Experimental results

formula	Schottky barrier for electrons (measured) [eV]
GaAs ((110) face, n-type, clean surface, with Pd)	0.85
InP ((100) face, in situ cleaned, (4x2) surface, n-type, with Ag)	0.43
Si ((111) face, n-type, vacuum-cleaved surface, with Ni)	0.7
InP (n-type, approximate value, with Au)	0.5
ZnO ((0001) face, air-exposed surface, ideality factor 1.1, with Pt)	0.96
GaAs (n-type, NH4OH:H2O2:H2O etched (residual oxide 8-10 A), as-deposited contact, with Mn)	0.71
GaAs (approximate, H2S adsorbed on UHV-cleaved surface before Al deposition, with Al)	0.4
GaAs (film, epitaxial contact, arsenic-rich MBE surface, with Ag)	0.81
GaAs ((100) face, 1e+18 carriers per cm³, electroless Au on Pd-activated surface, intermediate Pd submonolayer, ideality 1.30, with Au)	0.83
GaAs (film, 1e+16 carriers per cm³, MOCVD-grown GaAs, metal deposited in UHV, with Ga)	0.59
SiO2 (amorphous, film, with Al)	3.1
Si (with Pd, 300 K)	0.71